According to lab measurements, Ni3B7O13I (F-43c, powder, boracite type, for Ni-O) has a bond length of 2.1 Å. According to lab measurements, Mo6Se8 (R-3, Chevrel phase, average of four intracluster distances, for Mo-Se) has a bond length of 2.6 Å. According to lab measurements, Nb (bcc, for Nb-Nb) has a bond length of 2.9 Å. According to lab measurements, ThTi2O6 (C2/c, α, synthetic, flux method, for Th-O) has a bond length of 2.3 Å.